Experimental results

BeF2 | lab-measured | cohesive energy 359.4 kcal/mol
Ta (Im-3m, bcc, heat of sublimation) | lab-measured | cohesive energy 185.5 kcal/mol
AlP (F-43m, zincblende) | lab-measured | cohesive energy 198 kcal/mol
Mg (enthalpy of atomization) | lab-measured | cohesive energy 35 kcal/mol
Tm (atomization enthalpy at 298 K, 298 K) | lab-measured | cohesive energy 55.5 kcal/mol
Al | lab-measured | cohesive energy 74 kcal/mol
BeBr2 | lab-measured | cohesive energy 220.1 kcal/mol
Si (enthalpy of atomisation at 298.15 K, 298.15 K) | lab-measured | cohesive energy 113 kcal/mol